In the laboratory, SmBa2Cu3O6.98 (Pmmm, orthorhombic) shows a superconducting temperature of 94 K.

In the laboratory, Nb15Mo32.5Ru32.5Rh10Pd10 (P63/mmc, hcp-related, multisite) shows a superconducting temperature of 6.2 K.

In the laboratory, TlBa2Ca2Cu3O9 shows a superconducting temperature of 133 K.

In the laboratory, Cs0.32WO3 shows a superconducting temperature of 1.12 K.

According to lab measurements, Nb0.9Ti0.1N0.83C0.16 (Fm-3m, B1 (NaCl), onset; metal ratio nominal, N and C contents analysed) has a superconducting temperature of 17.7 K.

In the laboratory, BaFe2(As0.72P0.28)2 (film, zero resistance, epitaxial on MgO) shows a superconducting temperature of 26.5 K.

According to lab measurements, CeO0.8F0.2FeAs has a superconducting temperature of 42.5 K.

In the laboratory, Sn (β-Sn (white)) shows a superconducting temperature of 3.72 K.

In the laboratory, YBa2Cu4O8 (polycrystal) shows a superconducting temperature of 80.3 K.

According to lab measurements, Li0.9Mo6O17 (purple bronze, approximate) has a superconducting temperature of 2 K.

According to lab measurements, V3Sn (Pm-3n, A15) has a superconducting temperature of 4.3 K.

According to lab measurements, Ag0.438Hg0.562 (I-43m, D8_2) has a superconducting temperature of 0.64 K.